Experimental results

SiO2 (amorphous, at 546.07 nm, 1101 K) | experimental | refractive index 1.47
ZnS (α, n_infinity, electronic long-wavelength limit, along c) | experimental | refractive index 2.275
Mn7(VO4)2(OH)8 (at 589 nm, least principal value) | experimental | refractive index 1.74
Si (film, sputtered film, middle of transparent range) | experimental | refractive index 3.6
CuSO4 (orthorhombic, single value listed) | experimental | refractive index 1.739
GaN (at 380 nm) | experimental | refractive index 2.7
LiNH2SO3 (at 589 nm, middle principal value) | experimental | refractive index 1.507
KCrO3F (tetragonal, along c) | experimental | refractive index 1.644
Fe2(TeO3)2(SO4)(H2O)3 (Pnma, at 589 nm, poughite, least principal value) | experimental | refractive index 1.72
Si (at 500 nm) | experimental | refractive index 4.1
SiO2 (at 588.997 nm, quartz, absolute index (relative to vacuum), in the basal plane, 578 K) | experimental | refractive index 1.5428
FeWO4 (P2/c, ferberite, in infrared light, middle principal value) | experimental | refractive index 2.305